## Ni (1 at% Al, for Al)
Experimental results
activation energy of diffusion: 64 kcal/mol

## U (polycrystal, gamma, for Zr, 1073 to 1273 K)
Experimental results
activation energy of diffusion: 16.5 kcal/mol

## Y (for Y)
Experimental results
activation energy of diffusion: 61.1 kcal/mol

## KMg3AlSi3O10(OH)2 (phlogopite, for Ar, 823 to 1353 K)
Experimental results
activation energy of diffusion: 57.9 kcal/mol

## Nb (for Ta, 1151 to 2668 K)
Experimental results
activation energy of diffusion: 99.3 kcal/mol

## Ti (polycrystal, β, higher-energy term of two, for Co, 1173 to 1873 K)
Experimental results
activation energy of diffusion: 52.5 kcal/mol

## Fe (α, low-temperature process, for C)
Experimental results
activation energy of diffusion: 19.8 kcal/mol

## Ti (Im-3m, β, for C)
Experimental results
activation energy of diffusion: 48.4 kcal/mol